Laboratory data

Mo (573.2 K) by measurement -> resistivity 12.5 μΩ cm
TiSi2 by measurement -> resistivity 16.7 μΩ cm